Reported measurements

composition	defect level above the valence band (lab-measured) [eV]
Ge (acceptor, much higher concentration than other Pt levels, for Pt)	0.04
Si (acceptor, atomic configuration uncertain, for Cu)	0.35
Si (substitutional, acceptor (0/-), DLTS activation energy, for Cu)	0.478
GaAs (acceptor, Cu on Ga site (Jahn-Teller distorted), for Cu)	0.156
Si (acceptor, for Cu, 300 K)	0.49
AlN (acceptor, Fe3+/2+ charge-transfer level, for Fe)	2.97
Si (0/+ transition, emission activation energy, for tin-vacancy pair)	0.32
Ge (for Cu)	0.33
Ge (acceptor, one of two levels, for Cu)	0.33
GaAs (acceptor, Ga site, described as doubly ionized acceptor, for Cu)	0.156
InP (acceptor, Cr-doped grown crystals, for Cr)	1
Si (p-type, 1.5 MeV electron irradiation at 80 K, before warming; self-interstitial possibly loosely bound to divacancy, for divacancy)	0.19